## CsFeF4 (α, orthorhombic, 298 K)
Experimental results
unit cell: c = 6.56 Å

## Gd4Fe4C7 (primitive tetragonal)
Experimental results
unit cell: a = 7.045 Å, c = 10.23 Å

## Ho2Si2O7 (powder, type C (monoclinic))
Experimental results
unit cell: a = 6.875 Å, b = 9.184 Å, c = 4.697 Å

## YBa2(Cu0.94Co0.06)3O7 (polycrystal, tetragonal 123, oxygen-annealed, nominal oxygen content 7)
Experimental results
unit cell: a = 3.873 Å, b = 3.873 Å, c = 11.625 Å

## V2O3 (undoped, along c)
Experimental results
unit cell: c = 14.003 Å

## AgInSe2 (I-42d, chalcopyrite)
Experimental results
unit cell: a = 6.109 Å

## Cu24Zn2V2Sn6S32 (cubic)
Experimental results
unit cell: a = 10.821 Å

## DyCo12B6 (R-3m, SrNi12B6 type, 298 K)
Experimental results
unit cell: c = 7.439 Å

## KSr4B3O9 (powder, orthorhombic Ama2)
Experimental results
unit cell: a = 11.037 Å, b = 11.986 Å, c = 6.882 Å

## CuCrSnSe4 (Fd-3m, spinel)
Experimental results
unit cell: a = 10.7 Å

## CsC8 (hexagonal)
Experimental results
unit cell: a = 4.94 Å

## Cu2S (high-chalcocite (II), hexagonal, 425 K)
Experimental results
unit cell: a = 3.961 Å, c = 6.722 Å

## Pm2(SO4)3(H2O)8 (monoclinic)
Experimental results
unit cell: a = 13.62 Å, b = 6.79 Å, c = 18.39 Å

## TiMn1.25V0.5 (Laves phase)
Experimental results
unit cell: a = 4.887 Å, c = 7.994 Å

## FePSe3 (R3, FePSe3 type)
Experimental results
unit cell: c = 19.8 Å

## Si5.249Al0.751O0.751N7.249 (ceramic, β-SiAlON, phase in hot-pressed SiAlON/BAS ceramic, z from source)
Experimental results
unit cell: a = 7.627 Å, c = 2.924 Å